Values from experiment

Q: What unit cell has been measured for Mn5Si2 (P41212, low-temperature, Mn5Si2 type)?
A: a = 8.91 Å, c = 8.72 Å.

Q: What unit cell has been measured for Gd2GeSe5 (α, tetragonal)?
A: a = 4.15 Å, c = 8.4 Å.

Task: give the experimental result for GeTe (cubic, 733 K).
Answer: unit cell a = 5.99 Å

Task: give the experimental result for SrCoP2O7 (form I, alpha-Ca2P2O7 type).
Answer: unit cell a = 5.32 Å, b = 8.26 Å, c = 12.68 Å

Q: What unit cell has been measured for InYb (Pm-3m, CsCl type, 298 K)?
A: a = 3.81 Å.

Task: give the experimental result for Nb3Co1.5Al1.5C (Fd-3m, eta (filled Ti2Ni type)).
Answer: unit cell a = 11.6 Å

Task: give the experimental result for Ti3HgO (Pm-3m, antiperovskite).
Answer: unit cell a = 4.17 Å

Task: give the experimental result for VSb(SeO3)4 (Pa-3).
Answer: unit cell a = 8.03 Å

Q: What unit cell has been measured for Na5GdGe4O12?
A: a = 22.78 Å, c = 12.99 Å.

Q: What unit cell has been measured for Cd2SnO4 (Sr2PbO4 type, 298 K)?
A: a = 5.57 Å, b = 9.89 Å, c = 3.19 Å.

Q: What unit cell has been measured for ReSi2 (I4/mmm, tetragonal, MoSi2 type)?
A: a = 3.13 Å, c = 7.67 Å.

Task: give the experimental result for VCl3(H2O)6.
Answer: unit cell a = 6.43 Å, b = 6.44 Å, c = 11.9 Å